Values from experiment

- CsMnF3 (6H, to perovskite, 973 K): transition pressure (experimental) 30 kbar
- KClO3: transition pressure (experimental) 7.5 kbar
- ZnS (P63mc, wurtzite, to sphalerite structure): transition pressure (experimental) 45 kbar
- CuI (h2, to high-pressure phase h3, 295 K): transition pressure (experimental) 14 kbar
- SmS (black, approximate, to golden yellow intermediate-valence phase, 298 K): transition pressure (experimental) 6 kbar
- SmS (semiconductor to metallic mixed-valence phase): transition pressure (experimental) 6.5 kbar
- PbTe (second transition, from intermediate high-pressure phase): transition pressure (experimental) 130 kbar
- KNO3 (R3m, III, to KNO3 IV, 311 K): transition pressure (experimental) 4 kbar
- Ce (Fm-3m, γ (fcc), to α-Ce, isostructural fcc): transition pressure (experimental) 7.6 kbar